Measured properties

composition	optical gap (measured) [eV]
ZnO (P63mc, film, wurtzite, direct, doped with 2 at.% Al, sputtered at 275 C, Tauc plot)	3.4
WS2 (monolayer, PL emission energy, photoluminescence)	2.0
In2O3 (film, direct, Zn-doped, 2 at.% Zn/In in solution, Tauc plot)	3.5
Ag2In2GeS6 (300 K)	2.0
EuSe (fcc, 4f to 5d t2g gap)	1.8
GaN (film, hexagonal, absorption edge, on (0001) sapphire, optical absorption)	3.4
Zn0.97Cr0.01In0.02O (film, nominal 1% Cr, 2% In codoping, direct, Tauc plot)	3.1
Al0.43W0.57O2.355 (amorphous, film, metal ratio given, oxygen content from full oxidation)	3.6
Y2GdSbO7 (Fd-3m, pyrochlore)	2.4
ZnO (film, Al-doped, sputtered from target with 2 wt% Al2O3, optical transmission)	3.2
Cu2FeSnS4 (powder, solvothermal spheres 0.4-0.6 um, approximate value)	1.3
TiO2 (P42/mnm, film, rutile, indirect fit, predominantly rutile film deposited at 800 °C, Tauc plot)	3.0